- BeO (ceramic, approximate, sintered): Young's modulus (measured) 276 GPa
- Al70Pd24Mn6 (icosahedral quasicrystal, 298 K): Young's modulus (measured) 182 GPa
- Cu (storage modulus, DMA reference material, 477 K): Young's modulus (measured) 110 GPa
- Cu (polycrystal, drawn, 298 K): Young's modulus (measured) 122.09 GPa